Experimental results

formula, source, magnetic order
BaZn2Fe16O27 (W-type hexagonal ferrite), lab-measured, ferrimagnetic
Sr2CrWO6 (double perovskite), lab-measured, ferrimagnetic
"CrSBr (exfoliated bilayer flake, interlayer AF of FM layers)", lab-measured, antiferromagnetic
NiSeO4 (CrVO4 type), lab-measured, antiferromagnetic
"Nd0.5Sr0.5MnO3 (CE-type, charge-ordered insulator below about 160 K; ferromagnetic metal between about 160 and 250 K)", lab-measured, antiferromagnetic
"UCd11 (Pm-3m, BaHg11 type)", lab-measured, antiferromagnetic
"FeOOH (powder, feroxyhite (δ'), large crystallites, probably from defect-related uncompensated spins)", lab-measured, ferrimagnetic
"NdMnO3 (Pnma, orthorhombic perovskite, with competing weak ferromagnetism)", lab-measured, antiferromagnetic
"Mn3GaN (antiperovskite, triangular non-collinear)", lab-measured, antiferromagnetic
"Pt3Fe (atomically ordered state, before irradiation)", lab-measured, antiferromagnetic
"Pt3Fe (Pm-3m, Cu3Au type, ordered, stoichiometric, low temperature)", lab-measured, antiferromagnetic
GdH1.8 (dihydride phase), lab-measured, antiferromagnetic
FeZnMo3O8, lab-measured, ferromagnetic
"Fe2O3 (R-3c, hematite, below Morin transition at 260 K)", lab-measured, antiferromagnetic
Cs2CuF4, lab-measured, ferromagnetic
"AgF2 (Pbca, α, spins canted along c, weak net moment)", lab-measured, antiferromagnetic